formula, source, monoclinic angle β [°]
Ca5Si6O17(H2O)5 (clinotobermorite MDO1), measured, 97.28
Mg2P2O7 (monoclinic), measured, 111.7
"RbHSO4 (paraelectric, monoclinic, 298 K)", measured, 121
K1.46Sn3.09Bi7.45Se15 (monoclinic), measured, 98.55
Na0.06Ca0.75Mg0.79Fe0.27Mn0.01Ti0.04Al0.38Si1.73O6 (augite), measured, 106.52
K4SiO4 (Cs4SnO4 type), measured, 112.83
K2Mg(SO4)2(H2O)4 (leonite), measured, 95.3
"WO3 (γ, commercial sample)", measured, 90.5